Laboratory data

Experiment gives KCl (for Cl) a vacancy migration energy of 1 eV. Experiments find that AgBr (for Ag) has a vacancy migration energy of 0.33 eV.